Values from experiment

composition & method & static permittivity \\
\hline
BaTiO3 (film, at 1 GHz, undoped, loss tangent 0.42) & experiment & 593 \\
CaNdAlO4 (at 10 GHz, along c, 300 K) & experiment & 17.6 \\
ZnO (film, c-axis oriented film on glass or sapphire) & experiment & 8.5 \\
Pb0.925Bi0.05(Zr0.93Ti0.07)O3 (ceramic, 295 K) & experiment & 388 \\
Bi12TiO20 (ceramic, microwave frequency) & experiment & 41 \\
LiNbO3 (clamped, along 36° rotated Y) & experiment & 39 \\
Ba0.85Ca0.15Ti0.9Hf0.1O3 (ceramic, rhombohedral-tetragonal phase boundary, 298 K) & experiment & 3500 \\
Al2O3 (film, PE-ALD film on bare 4H-SiC, 298 K) & experiment & 6.7 \\
ZnS (radar frequency) & experiment & 8.4 \\